Experiment gives ReSi1.8 (C11b) a density of 10.7 g/cm³.
Experiments find that (Mg0.2Fe0.8)3Al2Si3O12 (Ia-3d, almandite-pyrope (garnet), 296 K) has a density of 4.16 g/cm³.
Experiments find that NdFeO3 (Pnma, orthorhombic) has a density of 7.01 g/cm³.
Experiment gives CaSiO3 (293 K) a density of 2.91 g/cm³.
Experiment gives MgBr2(H2O)6 (C2/m, monoclinic) a density of 2 g/cm³.
Experiment gives Al2O3 (sapphire, whisker) a density of 3.96 g/cm³.
Experiments find that Se (red α, 293 K) has a density of 4.48 g/cm³.
Experiments find that CaLu2S4 (Pnma, Yb3S4 type, X-ray density) has a density of 5.43 g/cm³.
Experiments find that Y3Al5O12 (Ia-3d, garnet) has a density of 4.58 g/cm³.
Experiments find that Ta2O5 (α, orthorhombic (low)) has a density of 8.3 g/cm³.
Experiment gives Rh2Be17 a density of 3.6 g/cm³.
Experiment gives Ca5(PO4)3Cl (chlorapatite) a density of 3.22 g/cm³.
Experiment gives Mg2SiO4 (forsterite) a density of 3.22 g/cm³.
Experiment gives Dy2.333Pb0.5S4 (cubic) a density of 6.831 g/cm³.
Experiments find that RbInAs2O7 (triclinic, calculated from unit cell) has a density of 4.47 g/cm³.
Experiment gives CuFeS2 (chalcopyrite, approximate specific gravity of mineral) a density of 4.2 g/cm³.
Experiments find that AgGaGe4S10 (orthorhombic, calculated from X-ray cell) has a density of 3.402 g/cm³.
Experiments find that Ca3Fe2(SiO4)3 (Ia-3d, andradite, specific gravity, demantoid, natural gem) has a density of 3.85 g/cm³.
Experiments find that CaBa(CO3)2 (alstonite) has a density of 3.71 g/cm³.
Experiments find that Ca3V8O22(H2O)15 (sherwoodite) has a density of 2.8 g/cm³.
Experiment gives Ca(UO2)2(SiO3OH)2(H2O)5 (uranophane-α, from X-ray cell) a density of 3.8618 g/cm³.
Experiments find that Sb (initial density of shock samples) has a density of 6.7 g/cm³.
Experiments find that Rb (at STP) has a density of 1.53 g/cm³.
Experiment gives Sr3Ga3N5 (triclinic, calculated from X-ray cell) a density of 5.322 g/cm³.